Values from experiment

formula, source, shear modulus [GPa]
"Y (isotropic aggregate, extrapolated to 0 K, averaged literature data, 0 K)", experimental, 28
Co (hexagonal), experimental, 75
"Al2O3 (ceramic, 99% alumina, sintered, not fully dense)", experimental, 145
"Rh (Fm-3m, fcc)", experimental, 150
Th (along [100]), experimental, 48
"MgO (polycrystal, cubic, polycrystal average from single-crystal data, 293 K)", experimental, 128
"Ge2S3 (amorphous, glass, listed for glass transition range)", experimental, 10
MgSO4(H2O)7, experimental, 9.1
Mn, experimental, 79
"Lu (polycrystal, 298 K)", experimental, 27
"SiO2 (quartz, mean isotropic value)", experimental, 40
Nb, experimental, 38
Sn, experimental, 19
"Ba (Im-3m, A2, 298 K)", experimental, 4.9
"MgAl7O11.5 (Fd-3m, spinel, 298 K)", experimental, 116
Cu (cold-drawn), experimental, 47
NaCl (298 K), experimental, 14
Ta2AlC, experimental, 121
"(Fe0.85Mn0.15)3Al2Si3O12 (Ia-3d, garnet, Hill average from single-crystal constants, 298 K)", experimental, 96
"MgSiO3 (perovskite (orthorhombic), isotropic average, 298 K)", experimental, 184
"Ag (fcc, low-temperature limit)", experimental, 32
"Al2O3 (shear on (0001) plane, along [11-20])", experimental, 147
"MgSiO3 (polycrystal, bridgmanite, 298 K)", experimental, 175
"Mg (angle as printed, along 90°)", experimental, 17
"Fe2O3 (polycrystal, trigonal, 293 K)", experimental, 93
"ZrMo2 (Fd-3m, polycrystal, C15 Laves, corrected for porosity, sample contains 5% Mo)", experimental, 66
"Ti2SC (polycrystal, hexagonal MAX phase, 298 K)", experimental, 128
"Cu (maximum over crystal directions, 298 K)", experimental, 75
"LiI (Fm-3m, polycrystal, NaCl structure, Voigt-Reuss-Hill average of single-crystal constants, 298 K)", experimental, 11
"Al (polycrystal, averaged literature data, extrapolated to 0 K with empirical linear temperature law, 0 K)", experimental, 30
Mg, experimental, 17
"Mg2SiO4 (polycrystal, wadsleyite, finite-strain fit to zero pressure)", experimental, 111